Laboratory data

| compound | hole mobility [cm²/(V s)], experimental |
|---|---|
| GaAs (largest measured, nearly pure, 300 K) | 400 |
| Ge (impurity-free, nondegenerate, Hall, 300 K) | 3500 |
| C (Fd-3m, film, 5.9e+13 carriers per cm³, diamond, B-doped highly oriented CVD film, Hall, 300 K) | 165 |
| Pb0.97K0.03Te0.70Se0.25S0.05 (7.1e+19 carriers per cm³, p-type, nominal composition, possibly nanostructured, Hall, 298 K) | 120 |
| Sn (α (cubic), 300 K) | 2400 |
| SiC (4H, low field, doping below 1e15 cm-3, 298 K) | 120 |
| Ge (impurity concentration 1e18 cm-3, 300 K) | 360 |
| GaN (film, 1e+16 carriers per cm³, cubic, nominally undoped, p-type, Hall, 298 K) | 283 |
| Cu2ZnSnS4 (film, 3.1e+20 carriers per cm³, p-type, electron-beam grown and sulfurised, Hall) | 6.36 |
| CsSnI3 (1e+17 carriers per cm³, approximate value) | 585 |
| GaP (approximate, 298 K) | 120 |
| WO3 (film, solution-processed film) | 0.0094 |
| AgBr (Fm-3m, NaCl structure) | 1.1 |
| GeFe2O4 (Fd-3m, spinel, p-type, temperature-independent, paramagnetic state, Hall, 200 to 320 K) | 2 |
| Bi0.96Pb0.04CuSe0.9Te0.1O (polycrystal, 1.5e+20 carriers per cm³, Hall, 300 K) | 11 |
| CdS (lightly doped, 300 K) | 18 |
| CdTe (highest value obtained, drift, 300 K) | 100 |
| Mn0.3NbS2 (6.5e+21 carriers per cm³, Hall) | 6.3 |
| GaN (film, p-type, implanted with 3e14 cm-2 Be, annealed at 700 C in forming gas then 1100 C in N2, Hall, 298 K) | 3 |
| PtSb2 (p-type, Hall, 77 K) | 1720 |
| ZnO (film, 6e+17 carriers per cm³, p-type, Sb-doped, MBE film on Si(100), Hall, 298 K) | 25.9 |
| AlAs0.16Sb0.84 (film, 1.7e+19 carriers per cm³, p-type, Be-doped, MBE, Hall, 300 K) | 97 |
| GaSb (F-43m, 1e+19 carriers per cm³, zincblende, 300 K) | 300 |
| MgO (Fm-3m, NaCl structure, 1673 K) | 4 |
| Si (298 K) | 450 |
| AlSb (F-43m, 3e+16 carriers per cm³, zincblende, p-type, 295 K) | 330 |
| C (diamond, drift, 290 K) | 1600 |
| Si (intrinsic (lattice) mobility, Hall, 298 K) | 345 |
| ZnO (film, 3.8e+16 carriers per cm³, p-type, Sb-doped, PLD on n-Si (001)) | 3.74 |
| GaP (p-type layer, Zn-implanted 2e15 cm-2 at 150 keV, annealed 1000 C, Hall, 298 K) | 43 |
| CdTe (low field, 300 K) | 90 |
| Te (hexagonal, 300 K) | 1200 |